Experimental results

By experiment, one obtains for MoS2 (monolayer, assuming monolayer thickness 0.65 nm, in the basal plane) a Young's modulus of 270 GPa. By experiment, one obtains for BAs (F-43m, zincblende) a Young's modulus of 388 GPa. By experiment, one obtains for CaF2 a Young's modulus of 96 GPa. By experiment, one obtains for Mg (along c) a Young's modulus of 50 GPa. Measurements on Mo (>99% purity) yield a Young's modulus of 324 GPa. By experiment, one obtains for Er (P63/mmc, hcp) a Young's modulus of 75 GPa. Measurements on Ta (543.8 K) yield a Young's modulus of 161 GPa. Measurements on Co74Fe6B20 (amorphous, 298 K) yield a Young's modulus of 175 GPa. Measurements on Bi (rhombohedral) yield a Young's modulus of 34 GPa. By experiment, one obtains for Cu a Young's modulus of 125 GPa. Measurements on Ta (annealed, gas-free, from smoothed data) yield a Young's modulus of 177 GPa. By experiment, one obtains for BaF2 (in the (111) plane, from single-crystal elastic compliances) a Young's modulus of 65 GPa. Measurements on Ti (293 K) yield a Young's modulus of 105 GPa. Measurements on Si (derived from single-crystal elastic constants, along [111]) yield a Young's modulus of 188 GPa. By experiment, one obtains for Al2SiO5 (Pnma, sillimanite, isotropic average) a Young's modulus of 236 GPa. By experiment, one obtains for SiC a Young's modulus of 393 GPa. Measurements on Sr (Fm-3m, α (A1), 298 K) yield a Young's modulus of 16 GPa. Measurements on Cu (maximum over crystal directions) yield a Young's modulus of 191 GPa. Measurements on Pd (Fm-3m, fcc) yield a Young's modulus of 113 GPa. Measurements on TiB2 (ceramic, indicative value) yield a Young's modulus of 556 GPa. By experiment, one obtains for C (Fd-3m, diamond, CVD diamond) a Young's modulus of 1050 GPa. By experiment, one obtains for Ni0.903Mo0.097 (film, electrodeposited, 15 wt% Mo, about 6 nm grains) a Young's modulus of 194 GPa. By experiment, one obtains for W (isotropic average from single-crystal elastic constants, 297 K) a Young's modulus of 410 GPa. By experiment, one obtains for Fe (commercial purity, typical value, 298 K) a Young's modulus of 205 GPa. Measurements on Mo (commercial wire, typical value) yield a Young's modulus of 330 GPa. By experiment, one obtains for NiAl (β, along [111]) a Young's modulus of 290 GPa. By experiment, one obtains for Rh a Young's modulus of 379 GPa. Measurements on Cu0.7Zn0.3 (70/30 brass) yield a Young's modulus of 100 GPa. By experiment, one obtains for Ti0.901Mo0.099 (polycrystal, β (bcc), Ti-18Mo by mass, solution treated and quenched) a Young's modulus of 75 GPa. By experiment, one obtains for Ni (along [100]) a Young's modulus of 125 GPa. By experiment, one obtains for Ti0.61Nb0.39 (300 K) a Young's modulus of 82 GPa. Measurements on C (graphite, whisker, along its axis) yield a Young's modulus of 703 GPa.